Measured properties

composition, source, Debye temperature [K]
"Ni (bulk value, kinematic analysis, diffraction)", experimental, 390
AgI, experimental, 134
"GaP (zincblende, 300 K)", experimental, 460
"Cs (bcc, calorimetric, 0 K)", experimental, 40
"La1.85Sr0.15CuO4 (oxygen content 4-y, calorimetric)", experimental, 450
MgO, experimental, 885
"Cu (low-temperature limit where available, calorimetric)", experimental, 343
"Sr (from data between one third of the Debye temperature and the Debye temperature, resistivity)", experimental, 100
"Au (fcc, low-temperature limit, derived from elastic moduli, elastic)", experimental, 162
"NaI (low-temperature limit, calorimetric)", experimental, 164
"Al (Bloch-Grüneisen fit to resistivity, resistivity)", experimental, 395
"Ni (Fm-3m, fcc, low-temperature limit, calorimetric)", experimental, 470
Li (7Li isotope; from measurements near half the Debye temperature), experimental, 337
"Re (P63/mmc, hcp)", experimental, 450
Zn (calorimetric), experimental, 240
"Pt (fit where heat capacity is half the Dulong-Petit value, calorimetric)", experimental, 230